Measured properties

RbF (295 K) was studied experimentally, and its elastic constant C44 equals 9.3 GPa.
As measured, GaPO4 (alpha-quartz type, 298 K) is found to have an elastic constant C44 of 37.66 GPa.